Laboratory data

By experiment, one obtains for Nb2O5 (H, approximate) a melting point of 1500 °C.